- CsI (approximate high-temperature limit, calorimetric): Debye temperature (experimental) 101 K
- Ca (fit to heat capacity over a wide temperature range, pre-1926 data, calorimetric): Debye temperature (experimental) 226 K
- Y2.9Ce0.1Fe5O12 (Fe at tetrahedral 24d site only): Debye temperature (experimental) 464 K
- NaI: Debye temperature (experimental) 197 K
- Al (from isotropic elastic constants, elastic, 290 K): Debye temperature (experimental) 402 K
- Cu (from Debye-type fit to thermal expansion): Debye temperature (experimental) 325 K
- LiCl (from liquid-helium-range heat capacity, calorimetric): Debye temperature (experimental) 422 K
- Li (from liquid-helium-range heat capacity, calorimetric): Debye temperature (experimental) 344 K
- Mo (representative value): Debye temperature (experimental) 379 K
- Cu (Debye fit to heat capacity data, calorimetric): Debye temperature (experimental) 315 K
- Eu: Debye temperature (experimental) 107 K
- RbI (0 K): Debye temperature (experimental) 103 K
- Ag (limit T to 0 K, calorimetric): Debye temperature (experimental) 227 K
- GaAs (effective value at 300 K, 300 K): Debye temperature (experimental) 360 K
- CuGaS2: Debye temperature (experimental) 356 K
- Si (from heat capacity near T = half theta, calorimetric): Debye temperature (experimental) 630 K
- C (Fd-3m, diamond, fit over the temperature range, calorimetric, 30 to 1169 K): Debye temperature (experimental) 1860 K
- CaWO4 (tetragonal, Hill average of single-crystal elastic constants, elastic, 295 K): Debye temperature (experimental) 348.1 K
- Ga (α, orthorhombic, 298 K): Debye temperature (experimental) 240 K
- PbMo6S8: Debye temperature (experimental) 411 K
- TiH1.76 (calorimetric): Debye temperature (experimental) 293.1 K
- Co90Zr10 (amorphous, calorimetric): Debye temperature (experimental) 292 K
- Tl: Debye temperature (experimental) 87.5 K
- Yb (low-temperature limit, calorimetric): Debye temperature (experimental) 120 K